{"formula": "V2O3 (298 K)", "source": "experimental", "formation enthalpy [kJ/mol]": -1218.8}
{"formula": "Th(SO4)2 (298 K)", "source": "experimental", "formation enthalpy [kJ/mol]": -2542.6}
{"formula": "PdAl", "source": "experimental", "formation enthalpy [kJ/mol]": -180}
{"formula": "BeCl2 (298 K)", "source": "experimental", "formation enthalpy [kJ/mol]": -494}